According to lab measurements, (NH4)2AgBi(NO2)6 has a unit cell of a = 11.1 Å. According to lab measurements, TiPd (orthorhombic B19 (AuCd type)) has a unit cell of a = 4.55 Å. According to lab measurements, Ni3Sb (D0_a) has a unit cell of a = 5.32 Å, b = 4.28 Å, c = 4.51 Å. According to lab measurements, Y2Co7B3 (P6/mmm, 298 K) has a unit cell of c = 12.88 Å. According to lab measurements, Dy(OH)2Cl (1s monoclinic) has a unit cell of a = 6.2 Å. According to lab measurements, Ba3OsTi2O9 (P63/mmc, hexagonal BaTiO3 type) has a unit cell of a = 5.76 Å, c = 14.3 Å. According to lab measurements, RbReO4 (scheelite type) has a unit cell of a = 5.82 Å, c = 13.19 Å. According to lab measurements, V9O17 (triclinic, 298 K) has a unit cell of a = 5.42 Å, b = 7.01 Å, c = 45.21 Å. According to lab measurements, CaMgSi2O6 (diopside) has a unit cell of a = 9.74 Å, b = 8.91 Å, c = 5.25 Å. According to lab measurements, Ce2Ir3Sb4 (polycrystal, annealed sample) has a unit cell of a = 16.18 Å, b = 4.56 Å, c = 10.97 Å. In the laboratory, PbLu2S4 (orthorhombic, CaFe2O4 type) shows a unit cell of b = 14.07 Å. In the laboratory, Sm2O2S (P-3m1, powder) shows a unit cell of a = 3.89 Å, c = 6.65 Å. According to lab measurements, Ca10(P0.99Mn0.01O4)6F2 (P63/m, apatite) has a unit cell of a = 9.38 Å, c = 6.89 Å. According to lab measurements, K2SiF6 (Fm-3m, powder, cubic Fm-3m, Mn4+ doped phosphor) has a unit cell of a = 8.13 Å. In the laboratory, Tl2Ba2Ca2Cu3O10 (powder, Tl-2223, pseudotetragonal, larger cell, a is sqrt2 times the body-centred cell) shows a unit cell of a = 5.4 Å. In the laboratory, Li2WTeO6 shows a unit cell of a = 5.39 Å, b = 12.94 Å, c = 7.01 Å. In the laboratory, FeSi2 (P4/mmm, α) shows a unit cell of a = 2.69 Å. In the laboratory, Li0.02(K0.55Na0.45)0.98NbO3 (ceramic, orthorhombic perovskite, with 0.5 wt% ZnO sintering aid, Bmm2 setting) shows a unit cell of a = 5.67 Å, b = 3.94 Å, c = 5.64 Å. In the laboratory, NaCdNi2F7 (Fd-3m, pyrochlore) shows a unit cell of a = 10.25 Å. According to lab measurements, CoZnGeO4 (Fd-3m, spinel) has a unit cell of a = 8.35 Å. In the laboratory, Li2SrNb2O7 (Ruddlesden-Popper type) shows a unit cell of a = 5.59 Å, b = 5.6 Å, c = 18.01 Å. According to lab measurements, ReB2 (ReB2 type (hP6)) has a unit cell of a = 2.9 Å, c = 7.48 Å. According to lab measurements, NbAl3 (tetragonal) has a unit cell of c = 8.58 Å. According to lab measurements, Cu(NH4)4(P3O9)2(H2O)4 has a unit cell of a = 8.6 Å, b = 14.65 Å, c = 8.79 Å. In the laboratory, ScPtSn (P-62m, Fe2P type) shows a unit cell of a = 7.41 Å, c = 3.62 Å. In the laboratory, Na0.69Ca0.31Al1.31Si2.69O8 (plagioclase, natural, triclinic) shows a unit cell of a = 8.17 Å, b = 12.85 Å, c = 7.13 Å. In the laboratory, NbSe2 (P-6m2, 4Ha, 293 K) shows a unit cell of a = 3.44 Å, c = 25.23 Å. In the laboratory, Cu2Sn3S7 (monoclinic) shows a unit cell of a = 12.75 Å. According to lab measurements, NaAlSi2O6(H2O) (S6_1) has a unit cell of a = 13.68 Å. In the laboratory, Pr4O4Se3 (powder, orthorhombic) shows a unit cell of a = 8.49 Å, b = 12.97 Å, c = 4.02 Å. In the laboratory, InSI (tetragonal) shows a unit cell of a = 18.28 Å, c = 9.96 Å. According to lab measurements, Si3N4 (δ) has a unit cell of a = 7.37 Å, c = 5.36 Å.